Experimental results

GaN (P63mc, wurtzite, 298 K) by measurement -> zone-centre LO phonon 91 meV
CdTe (F-43m, zincblende, approximate) by measurement -> zone-centre LO phonon 21 meV
CdSe (P63mc, wurtzite, 4 K) by measurement -> zone-centre LO phonon 26 meV
PbS (4.2 K) by measurement -> zone-centre LO phonon 26 meV